Researchers measured UO2 (ceramic, sintered, 3-10% porosity, 1273 K) and found that its thermal conductivity is 2.9 W/(m K). When Gd3Ga5O12 (garnet) is measured, the thermal conductivity is 8 W/(m K). Researchers measured Se (along c, 300 K) and found that its thermal conductivity is 4 W/(m K). Researchers measured Al (99.5% purity) and found that its thermal conductivity is 222 W/(m K). Researchers measured Nd (hexagonal, 298 K) and found that its thermal conductivity is 16.5 W/(m K). Researchers measured Ba6Gd2Al4O15 (ceramic, monoclinic, about 95% dense, from diffusivity with calculated heat capacity, 1073 K) and found that its thermal conductivity is 1.14 W/(m K). Researchers measured KH2PO4 (312 K) and found that its thermal conductivity is 1.21 W/(m K). When Nb (473 K) is measured, the thermal conductivity is 56.5 W/(m K). Researchers measured Fe (373 K) and found that its thermal conductivity is 67.8 W/(m K). Researchers measured Cu (298 K) and found that its thermal conductivity is 388 W/(m K). When TaC (1503 K) is measured, the thermal conductivity is 16 W/(m K). Researchers measured B4C (ceramic, 2-5% porosity, 1273 K) and found that its thermal conductivity is 20.9 W/(m K). Researchers measured Cd (373 K) and found that its thermal conductivity is 90.4 W/(m K). When ZnO (1273 K) is measured, the thermal conductivity is 5 W/(m K). Researchers measured Pr (300 K) and found that its thermal conductivity is 12.5 W/(m K). When SiC (ceramic, α, sintered with B and C additives, about 98% dense, 298 K) is measured, the thermal conductivity is 126 W/(m K). Researchers measured BeO (ceramic, 99% BeO, 373 K) and found that its thermal conductivity is 167 W/(m K). When Mo (Im-3m, bcc, 773 K) is measured, the thermal conductivity is 123 W/(m K). Researchers measured Y2O3 (ceramic, black, 99% pure, H2-treated, 0.5-4% porosity, 1773 K) and found that its thermal conductivity is 4.5 W/(m K). Researchers measured Si3N4 (amorphous, film) and found that its thermal conductivity is 2.4 W/(m K). Researchers measured Tb (100 K) and found that its thermal conductivity is 14 W/(m K). When Al2O3 (ceramic, 99.5% pure, 298 K) is measured, the thermal conductivity is 32.2 W/(m K). Researchers measured C (Fd-3m, diamond, isotopically purified 12C, 298 K) and found that its thermal conductivity is 4000 W/(m K). Researchers measured Mg5Al2Si3O10(OH)8 (clinochlore, parallel to cleavage plane, average, in the basal plane) and found that its thermal conductivity is 10.3 W/(m K).